Laboratory data

According to lab measurements, Rb (0 K) has a cohesive energy of 0.89 eV per atom.
In the laboratory, Nb (corrected to 0 K, 0 K) shows a cohesive energy of 7.44 eV per atom.
According to lab measurements, C (given for graphite or diamond alike, 0 K) has a cohesive energy of 7.36 eV per atom.
In the laboratory, SnF2 shows a cohesive energy of 3.81 eV per atom.
In the laboratory, C (Fd-3m, diamond, corrected for zero-point energy) shows a cohesive energy of 7.62 eV per atom.
In the laboratory, ZnI2 shows a cohesive energy of 1.91 eV per atom.
In the laboratory, Ir shows a cohesive energy of 6.93 eV per atom.
According to lab measurements, ZrO2 (atomization enthalpy at 298 K, from measured heats, 298 K) has a cohesive energy of 7.59 eV per atom.
In the laboratory, Al (tabulated as surface binding energy, taken equal to cohesive energy) shows a cohesive energy of 3.39 eV per atom.
According to lab measurements, Ca (sublimation energy) has a cohesive energy of 1.825 eV per atom.
In the laboratory, CdTe (β, 298 K) shows a cohesive energy of 2.08 eV per atom.
According to lab measurements, V2O3 (monoclinic, 0 K) has a cohesive energy of 6.1761 eV per atom.